When Sc (P63/mmc, hcp, α, heat of sublimation at 298 K, 298 K) is measured, the cohesive energy is 377.8 kJ/mol.

When Na (sublimation enthalpy at 298 K, 298 K) is measured, the cohesive energy is 107.5 kJ/mol.

Researchers measured Ca3(PO4)2 (enthalpy of atomisation at 298 K, 298.15 K) and found that its cohesive energy is 7278 kJ/mol.

When Te (standard enthalpy of atomisation) is measured, the cohesive energy is 199 kJ/mol.